{"formula": "Ba(Cd0.5Re0.5)O3 ((NH4)3FeF6 type)", "source": "measured", "unit cell": "a = 8.32 Å"}